Measured properties

| compound | density [g/cm³], measured |
|---|---|
| KAlSi3O8 (amazonite) | 2.56 |
| MnTiO3 (298 K) | 4.54 |